Experimental results

Experiment gives Cd (P63/mmc, hcp) a vacancy migration energy of 0.4 eV.
Experiments find that LiFePO4 (Si-doped, approximate, for Li, along c) has a vacancy migration energy of 0.7 eV.
Experiment gives KBr (anion vacancy, for Br) a vacancy migration energy of 0.92 eV.
Experiments find that Nb (bcc) has a vacancy migration energy of 0.56 eV.
Experiment gives Ge (monovacancy) a vacancy migration energy of 0.2 eV.
Experiments find that Ni (fcc) has a vacancy migration energy of 1.27 eV.
Experiment gives Cu (activation enthalpy, monovacancy) a vacancy migration energy of 0.71 eV.
Experiment gives Al a vacancy migration energy of 0.7 eV.
Experiments find that CsI (for Cs, 573 to 773 K) has a vacancy migration energy of 0.67 eV.
Experiments find that LiF (anion vacancy, migration enthalpy, for F) has a vacancy migration energy of 0.65 eV.
Experiment gives CsI (anion vacancy motion enthalpy, for I) a vacancy migration energy of 0.3 eV.
Experiments find that CsCl (cation migration, for Cs) has a vacancy migration energy of 0.6 eV.